SnS is a semiconductor. Its band gap is 1.08 eV.

Take the band gap of Cu2CdSnS4 to be approximately 1.38 eV.